Measurements on Fe2O3 (gamma) yield a magnetic anisotropy constant of -0.00464 MJ/m³.
Measurements on Co0.4Ni0.6 (K1, 293 K) yield a magnetic anisotropy constant of -0.0108 MJ/m³.
Measurements on Fe0.93Al0.07 (K1, 298 K) yield a magnetic anisotropy constant of 0.045 MJ/m³.
Measurements on Co (Fm-3m, fcc, K1, 1223 K) yield a magnetic anisotropy constant of -0.0009 MJ/m³.
By experiment, one obtains for Pr2Fe14B (P42/mnm, 4.2 K) a magnetic anisotropy constant of 18.4 MJ/m³.
By experiment, one obtains for Fe3O4 (magnetite, K1, synthetic crystal, 298 K) a magnetic anisotropy constant of -0.011 MJ/m³.
By experiment, one obtains for Co0.4Ni0.6 (293 K) a magnetic anisotropy constant of -0.0108 MJ/m³.
By experiment, one obtains for GdCo4 (amorphous, film, uniaxial Ku, annealed in magnetic field) a magnetic anisotropy constant of 0.011 MJ/m³.
Measurements on MnFe2O4 (290 K) yield a magnetic anisotropy constant of -0.004 MJ/m³.
Measurements on Li0.55Fe2.45O4 (ordered, 77 K) yield a magnetic anisotropy constant of -0.0127 MJ/m³.
By experiment, one obtains for FePt (tetragonal, K1, 298 K) a magnetic anisotropy constant of 7 MJ/m³.
Measurements on Fe0.1Ni0.9 (293 K) yield a magnetic anisotropy constant of -0.0007 MJ/m³.
Measurements on MnFe2O4 (K1, 298 K) yield a magnetic anisotropy constant of -0.0022 MJ/m³.
Measurements on Co (hcp, uniaxial, bulk value, 298 K) yield a magnetic anisotropy constant of 0.41 MJ/m³.
By experiment, one obtains for Co (hcp, K1, 298 K) a magnetic anisotropy constant of 0.47 MJ/m³.
By experiment, one obtains for Co0.795Cr0.205 (film, approximate, perpendicular uniaxial anisotropy) a magnetic anisotropy constant of 0.115 MJ/m³.